## Ga (sublimation enthalpy at 298 K, 298 K)
Measured results
cohesive energy: 272 kJ/mol

## AlN
Measured results
cohesive energy: 1113 kJ/mol

## P (red, atomization enthalpy at 298 K, 298 K)
Measured results
cohesive energy: 332.2 kJ/mol

## Er (enthalpy of atomisation)
Measured results
cohesive energy: 317.1 kJ/mol